Reported measurements

Experiment gives Ag2Se (polycrystal, 300 K) a heat capacity of 79.2 J/(mol K).